Reported measurements

[experimental] La (hexagonal close-packed, given as specific gravity, 298 K): density = 6.2 g/cm³
[experimental] Rb1.57Mn0.95Sn2.05S6 (trigonal): density = 3.4 g/cm³
[experimental] SiO2 (α quartz): density = 2.6 g/cm³
[experimental] K3Ti2Cl9: density = 2.3 g/cm³
[experimental] Al2O3 (ceramic, 0 to 5% porosity): density = 4 g/cm³
[experimental] KCNS (orthorhombic): density = 1.9 g/cm³
[experimental] Th(SO4)2(H2O)8 (P21/c, monoclinic): density = 2.8 g/cm³
[experimental] ThS (given as specific gravity): density = 9.6 g/cm³
[experimental] PbO (massicot): density = 9.6 g/cm³
[experimental] Cu2HgSiTe4 (tetragonal, calculated from X-ray cell): density = 6.5 g/cm³
[experimental] B (β tetragonal, 293 K): density = 2.4 g/cm³
[experimental] SiO2 (α-quartz, 373 K): density = 2.6 g/cm³
[experimental] CaAl2Si7O18(H2O)7 (stilbite, printed as specific gravity): density = 2.2 g/cm³
[experimental] Y3Al5O12 (garnet, Cr-doped, Czochralski grown): density = 4.5 g/cm³
[experimental] S (α, orthorhombic, 293 K): density = 2.1 g/cm³
[experimental] Cu2S (high-digenite (I), cubic, 738 K): density = 5.6 g/cm³
[experimental] Ag1.5Cu0.5Se (Fm-3m, fcc, 523 K): density = 8 g/cm³
[experimental] B6As (300 K): density = 3.6 g/cm³
[experimental] CeSF (P4/nmm, tetragonal PbFCl type, directly measured, not X-ray, 298 K): density = 5.6 g/cm³
[experimental] NbBO4 (I41/amd, zircon type): density = 5.3 g/cm³
[experimental] CdCl2 (R-3m, C19): density = 4 g/cm³
[experimental] BaCa2Al6Si9O30(H2O)2 (Pnna, armenite, calculated from X-ray cell): density = 2.8 g/cm³
[experimental] K3Fe(CN)6 (298 K): density = 1.9 g/cm³
[experimental] BaMg(CO3)2 (R32, norsethite, 298 K): density = 3.8 g/cm³